Measured properties

Researchers measured WS2 (monolayer, in the basal plane) and found that its Young's modulus is 272 GPa.
Researchers measured Ti0.68Nb0.20Zr0.12 (Im-3m, polycrystal, β (bcc)) and found that its Young's modulus is 54.8 GPa.
When TiC (ceramic, 96% dense) is measured, the Young's modulus is 430 GPa.
When CrN (film, sputtered coating) is measured, the Young's modulus is 244 GPa.
When Al2SiO4F2 (topaz, along b) is measured, the Young's modulus is 283.4 GPa.
Researchers measured Al (polycrystal, 75 K) and found that its Young's modulus is 77.9 GPa.
When Ti (commercially pure) is measured, the Young's modulus is 103 GPa.
When Sn19.3Cu4.7P22I8 (298 K) is measured, the Young's modulus is 84 GPa.
Researchers measured SiC (F-43m, β, cubic) and found that its Young's modulus is 430 GPa.
When Ti (nominal handbook value) is measured, the Young's modulus is 104 GPa.
Researchers measured LiF and found that its Young's modulus is 103 GPa.
When Al (film, sputtered, 0.4 um thick) is measured, the Young's modulus is 76 GPa.